{"formula": "Cu (approximate)", "source": "measured", "melting point [°C]": 1085}
{"formula": "Ag4V2O7", "source": "measured", "melting point [°C]": 383}
{"formula": "Fe3O4 (Fd-3m, magnetite)", "source": "measured", "melting point [°C]": 1591}
{"formula": "Nb2C (incongruent)", "source": "measured", "melting point [°C]": 3035}
{"formula": "Cs2O2", "source": "measured", "melting point [°C]": 597}
{"formula": "UO2 (loses oxygen on melting, uncertainty 100 C)", "source": "measured", "melting point [°C]": 2800}
{"formula": "HgI2", "source": "measured", "melting point [°C]": 254}
{"formula": "Nd2O3", "source": "measured", "melting point [°C]": 2272}
{"formula": "HfC (cubic, listed as melting or decomposition)", "source": "measured", "melting point [°C]": 3930}
{"formula": "GaSb", "source": "measured", "melting point [°C]": 711.7}
{"formula": "RbGa(PO3)4 (incongruent, approximate)", "source": "measured", "melting point [°C]": 700}
{"formula": "Sc", "source": "measured", "melting point [°C]": 1550}
{"formula": "PbF2 (β)", "source": "measured", "melting point [°C]": 822}
{"formula": "CsI (CsCl type)", "source": "measured", "melting point [°C]": 626}
{"formula": "Nb0.5Ta0.5", "source": "measured", "melting point [°C]": 2760}
{"formula": "Mn3Al2Si3O12", "source": "measured", "melting point [°C]": 1198}
{"formula": "Cu2CoSnSe4 (incongruent)", "source": "measured", "melting point [°C]": 845}
{"formula": "Sm2S3 (γ)", "source": "measured", "melting point [°C]": 1780}
{"formula": "TiN (cubic fcc)", "source": "measured", "melting point [°C]": 2950}
{"formula": "RuO4", "source": "measured", "melting point [°C]": 25.5}
{"formula": "MnTe (Fm-3m, NaCl type)", "source": "measured", "melting point [°C]": 1165}
{"formula": "Rb3YCl6 (β)", "source": "measured", "melting point [°C]": 858}
{"formula": "KBO2", "source": "measured", "melting point [°C]": 950}
{"formula": "HF(H2O) (solid)", "source": "measured", "melting point [°C]": -35.2}